Ti2InC is a metal, with no bandgap.

Hf2InC has a bandgap of 0 eV. It is a metal.